Reported measurements

As measured, HgSO4 (298 K) is found to have a standard entropy of 33 cal/(mol K). As measured, CrSi (298 K) is found to have a standard entropy of 10 cal/(mol K). As measured, NdTe (298 K) is found to have a standard entropy of 23 cal/(mol K). Ca2SiO4 (γ, calcium olivine, 298 K) was studied experimentally, and its standard entropy equals 29 cal/(mol K). As measured, Mn3O4 (298 K) is found to have a standard entropy of 37 cal/(mol K). Mg5Al2Si3O10(OH)8 (ordered clinochlore, 298 K) was studied experimentally, and its standard entropy equals 104 cal/(mol K). As measured, B (298 K) is found to have a standard entropy of 1.4 cal/(mol K). Co(NH3)6Br3 (298 K) was studied experimentally, and its standard entropy equals 78 cal/(mol K). As measured, HgI2 (298 K) is found to have a standard entropy of 42 cal/(mol K). AlPO4 (298 K) was studied experimentally, and its standard entropy equals 22 cal/(mol K). Pt (298 K) was studied experimentally, and its standard entropy equals 9.9 cal/(mol K). CdO (Fm-3m, NaCl type, 298 K) was studied experimentally, and its standard entropy equals 13 cal/(mol K).